PtSb2 (congruent) was studied experimentally, and its melting point equals 1225 °C.
As measured, NaNO2 is found to have a melting point of 282 °C.
GdCl3 was studied experimentally, and its melting point equals 612 °C.
As measured, SmGa2S4 (congruent) is found to have a melting point of 1477 °C.
TaGe2 (P6222, CrSi2 type, incongruent) was studied experimentally, and its melting point equals 1280 °C.
As measured, CdSO4 (orthorhombic) is found to have a melting point of 1000 °C.
As measured, ZrBe13 is found to have a melting point of 1925 °C.
K was studied experimentally, and its melting point equals 62.5 °C.
As measured, GdI3 is found to have a melting point of 931 °C.
VN (approximate) was studied experimentally, and its melting point equals 2100 °C.
As measured, CrB is found to have a melting point of 2100 °C.
As measured, SO3 (gamma) is found to have a melting point of 16.8 °C.